Task: give the experimental result for Fe (for Sn, 1073 to 1183 K).
Answer: activation energy of diffusion 221.9 kJ/mol

Task: give the experimental result for Zr (for Mn, 1223 to 1423 K).
Answer: activation energy of diffusion 138.2 kJ/mol

Q: What activation energy of diffusion has been measured for Ni (approximate value, for Ni)?
A: 280 kJ/mol.

Task: give the experimental result for Ti (β, first term (Q1) of two-exponential fit, for U, 1173 to 1773 K).
Answer: activation energy of diffusion 192.6 kJ/mol

Q: What activation energy of diffusion has been measured for Ta (for O)?
A: 114.3 kJ/mol.

Task: give the experimental result for Cu (for Co, 640 to 848 K).
Answer: activation energy of diffusion 214 kJ/mol

Task: give the experimental result for Ni (fcc, for Ni).
Answer: activation energy of diffusion 287 kJ/mol

Q: What activation energy of diffusion has been measured for Fe (α, approximate value, ferrite, for C)?
A: 84 kJ/mol.

Task: give the experimental result for Pr (β, for Ag, 1153 to 1177 K).
Answer: activation energy of diffusion 90 kJ/mol

Q: What activation energy of diffusion has been measured for Be (protium, absence of trapping, for H)?
A: 18.3 kJ/mol.

Q: What activation energy of diffusion has been measured for CaTiSiO5 (titanite, 3He, for He)?
A: 148 kJ/mol.

Task: give the experimental result for Au0.2Ni0.8 (polycrystal, for Au).
Answer: activation energy of diffusion 253.3 kJ/mol